Task: give the experimental result for Pu (Fddd, γ, for Pu-Pu, 483 K).
Answer: bond length 3.021 Å

Task: give the experimental result for CsCrBr3 (α, short bonds, C3v model ignoring Jahn-Teller disorder, for Cr-Br).
Answer: bond length 2.574 Å

Q: What bond length has been measured for Co2SiO4 (Pnma, α (olivine), average silicon-oxygen distance, for Si-O)?
A: 1.639 Å.

Q: What bond length has been measured for TiO2 (Pbca, brookite, for Ti-O)?
A: 1.865 Å.

Task: give the experimental result for TiO2 (Pbca, brookite, Ti-O(IIa) bond, longest, for Ti-O, 553 K).
Answer: bond length 2.043 Å

Task: give the experimental result for Ge0.32Si0.68 (amorphous, hydrogenated alloy (a-Ge-Si:H), for Ge-Si).
Answer: bond length 2.37 Å

Q: What bond length has been measured for URu2Si2 (I4/mmm, ThCr2Si2 type, for U-Ru)?
A: 3.164 Å.

Q: What bond length has been measured for Sn (Fd-3m, grey tin, diamond type, for Sn-Sn)?
A: 2.79 Å.

Task: give the experimental result for InAlCuO4 (R-3m, YbFe2O4 type, for In-O).
Answer: bond length 2.189 Å

Task: give the experimental result for AuF3 (terminal Au-F, for Au-F).
Answer: bond length 1.91 Å

Q: What bond length has been measured for Am (Fm-3m, β, fcc, for Am-Am)?
A: 3.46 Å.

Task: give the experimental result for V8O15 (P-1, Magnéli phase, triclinic, V7-V7 sites, in chain, metallic phase, for V-V, 298 K).
Answer: bond length 2.78 Å

Task: give the experimental result for Ni3B7O13Br (Pca21, orthorhombic boracite, mean in BO3 triangle, for B-O).
Answer: bond length 1.378 Å

Q: What bond length has been measured for VBr3(H2O)6 (P21/c, for V-Br)?
A: 2.539 Å.

Q: What bond length has been measured for NH4Br (CsCl type, phase stable -38 to 138 C, for N-H)?
A: 1.025 Å.

Q: What bond length has been measured for Al2O3 (corundum, mean over octahedral site, for Al-O)?
A: 1.91 Å.

Q: What bond length has been measured for SrPt(CN)4(H2O)3 (Pt-Pt spacing along chain, for Pt-Pt)?
A: 3.09 Å.

Q: What bond length has been measured for TaO (Fm-3m, NaCl type, for Ta-O)?
A: 2.22 Å.

Q: What bond length has been measured for Ho2Si2O7 (RE Di B, mean over 8-coordinated Ho site, fourth site, for Ho-O)?
A: 2.46 Å.

Q: What bond length has been measured for Gd18Co82 (amorphous, sputtered, for Co-Co)?
A: 2.47 Å.

Task: give the experimental result for Hg2.82AsF6 (mean repeat in incommensurate Hg chains, from diffuse sheets, for Hg-Hg, 298 K).
Answer: bond length 2.67 Å

Q: What bond length has been measured for Pu (ε, for Pu-Pu)?
A: 3.149 Å.

Task: give the experimental result for Y3Ga5O12 (Ia-3d, garnet, shorter of the two dodecahedral-site bond lengths, for Y-O).
Answer: bond length 2.338 Å

Q: What bond length has been measured for SiO2 (P3121, powder, α-quartz, shorter of two Si-O distances, for Si-O, 78 K)?
A: 1.611 Å.

Q: What bond length has been measured for Pd80Si20 (amorphous, for Si-Pd)?
A: 2.4 Å.

Q: What bond length has been measured for PbS (for Pb-S)?
A: 2.97 Å.

Task: give the experimental result for CsMnF4(H2O)2 (C2/c, monoclinic, C2/c, for Mn-O).
Answer: bond length 2.211 Å

Q: What bond length has been measured for Co (α, hcp, for Co-Co)?
A: 2.506 Å.

Q: What bond length has been measured for Fe (Fm-3m, ccp, for Fe-Fe, 1189 K)?
A: 2.57 Å.

Q: What bond length has been measured for RuSb2 (loellingite, two of the six metal-anion bonds, for Ru-Sb, 298 K)?
A: 2.618 Å.

Q: What bond length has been measured for ThS (Fm-3m, NaCl type, for Th-S)?
A: 2.84 Å.

Q: What bond length has been measured for VOCl2 (Immm, powder, for V-O)?
A: 1.92 Å.